Measured properties

compound	refractive index (experimental)
ZnSe (3-5 um infrared band)	2.43
BaSO4 (powder, barite, pigment average, visible)	1.64
Be3Al2Si6O18 (at 589 nm, beryl, single listed value)	1.58
Ge (at 1799 nm)	4.143
Be2BO3(OH) (at 589 nm, hambergite, middle principal value)	1.586
Ge (Fd-3m, at 400 nm, diamond, 293 K)	4.2
GaAs (at 5300 nm)	3.3
AlSb (F-43m, at 1100 nm, zinc-blende)	3.45
ZnO (at 600 nm, in the basal plane, 298 K)	1.9985
Na2HPO4(H2O)7 (at 589 nm, greatest principal value)	1.4525
Ba(UO2)2(PO4)2(H2O)6 (at 589 nm, uranocircite, in the basal plane)	1.621
BaF2 (at 270 nm, thin-film databook value)	1.51